Values from experiment

InP | measured | band gap 1.33 eV
CdS (F-43m, zincblende) | measured | band gap 2.53 eV
CdGa2Se4 (defect chalcopyrite, photoelectric) | measured | band gap 2.43 eV
MnO2 (monolayer, exfoliated nanosheet film) | measured | band gap 2.23 eV
Mg0.33Zn0.67O (298 K) | measured | band gap 3.99 eV
CdSiP2 | measured | band gap 2.1 eV
SiC (P63mc, 4H, indirect) | measured | band gap 3.27 eV
LaF3 (approximate value) | measured | band gap 10.0 eV
WO3 (indirect) | measured | band gap 2.6 eV
WS2 (bulk, not monolayer) | measured | band gap 1.35 eV
CuAlS2 | measured | band gap 3.5 eV
WSi2 (film, hexagonal, resistivity vs temperature) | measured | band gap 0.4 eV
CuBr (F-43m) | measured | band gap 3.08 eV
PbSe (Fm-3m, halite, 0 K) | measured | band gap 0.14 eV
SnO2 (P42/mnm, rutile, Sb-doped) | measured | band gap 3.5 eV
Al0.4Ga0.6As | measured | band gap 1.9 eV
EuS (Fm-3m, 4f-5d transition) | measured | band gap 1.65 eV
TlPbI3 (perovskite-like) | measured | band gap 2.3 eV
Bi2Te3 (tellurobismuthite) | measured | band gap 0.15 eV
CdS (n-type non-degenerate) | measured | band gap 2.4 eV
ZnS (P63mc, wurtzite, 298 K) | measured | band gap 3.75 eV
AlN (P63mc, wurtzite, direct, assuming 75 meV exciton binding energy, excitonic absorption edge, 300 K) | measured | band gap 6.28 eV
EuS (Fm-3m, NaCl type) | measured | band gap 1.7 eV
PbS (Fm-3m, NaCl type, direct, low temperature) | measured | band gap 0.29 eV